Reported measurements

According to lab measurements, Cu (fcc, along [111]) has a Young's modulus of 194 GPa. According to lab measurements, Ca10(PO4)6(OH)2 (P63/m, film, hydroxyapatite, RF-sputtered (002)-textured coating, Ca/P 1.75-1.79, on Ti blasted with 50 um grit, 2 mN load) has a Young's modulus of 147.11 GPa. In the laboratory, Si3N4 (ceramic, reaction-bonded and sintered) shows a Young's modulus of 310 GPa. According to lab measurements, Ba8Ni3.3Si42.7 (sample density 4.27 g/cm3, 298 K) has a Young's modulus of 140 GPa.